Values from experiment

composition & method & unit cell \\
\hline
Eu1.91Ce0.09Cu0.99Ni0.01O4 (I4/mmm, polycrystal, T', annealed in Ar, oxygen content nominal) & experiment & a = 3.9 Å, c = 11.88 Å \\
PdSi (orthorhombic) & experiment & a = 5.6 Å, b = 3.38 Å, c = 6.13 Å \\
Ca9BaO(PO4)6 (H5_7 type) & experiment & a = 9.45 Å, c = 6.89 Å \\
PuSi (FeB type) & experiment & a = 5.73 Å, b = 7.93 Å, c = 3.85 Å \\
Na3AuS2 (R-3c) & experiment & a = 7.62 Å, c = 16.67 Å \\
Sb2Te3 (rhombohedral, 298 K) & experiment & a = 4.26 Å, c = 30.46 Å \\
K0.5Na0.5NbO3 (ceramic) & experiment & b = 3.91 Å \\
CuSeO4(H2O)5 (triclinic cell) & experiment & a = 6.23 Å, b = 10.87 Å, c = 6.08 Å \\